{"formula": "InAs (vacuum-cleaved surface)", "source": "experimental", "electron affinity [eV]": 4.9}
{"formula": "SrTiO3", "source": "experimental", "electron affinity [eV]": 3.9}
{"formula": "Cs3Sb (cubic, p-type photocathode)", "source": "experimental", "electron affinity [eV]": 0.45}
{"formula": "Xe (film, solid, lightly doped (<1%) solid; from conduction band minimum relative to vacuum)", "source": "experimental", "electron affinity [eV]": 0.46}
{"formula": "Nb2O5", "source": "experimental", "electron affinity [eV]": 4.2}
{"formula": "K3Sb (hexagonal, n-type photocathode)", "source": "experimental", "electron affinity [eV]": 1.6}
{"formula": "SiC (4H)", "source": "experimental", "electron affinity [eV]": 3.6}
{"formula": "Kr (solid, 4.2 K)", "source": "experimental", "electron affinity [eV]": 0.3}
{"formula": "InP (F-43m, zinc blende, 300 K)", "source": "experimental", "electron affinity [eV]": 4.4}
{"formula": "SnO2 (film, spin-coated film; ionisation energy minus optical gap)", "source": "experimental", "electron affinity [eV]": 4.3}
{"formula": "Cu2S (hexagonal, p-type)", "source": "experimental", "electron affinity [eV]": 4.2}
{"formula": "GaN", "source": "experimental", "electron affinity [eV]": 4.1}